Measured properties

compound & method & thermal conductivity [W/(m K)] \\
\hline
Ta (1200 K) & experiment & 61 \\
SiO2 (amorphous, 293 K) & experiment & 1.25 \\
Bi2Te2.7Se0.3 (polycrystal, n-type, bulk, 30 um grains, 300 K) & experiment & 1.6 \\
CaAl2Si2O8 (anorthite, 293 K) & experiment & 1.69 \\
Zn (P63/mmc, hcp) & experiment & 119 \\
BN (polycrystal, hexagonal, pyrolytic BN, textured, along a, 298 K) & experiment & 62.8 \\
Zn (polycrystal, 673 K) & experiment & 96.7 \\
SiC (ceramic, pressureless sintered, 3.10 g/cm3) & experiment & 129.79 \\